composition, source, refractive index
"NH4H2PO4 (at 694 nm, along c, 293 K)", experimental, 1.48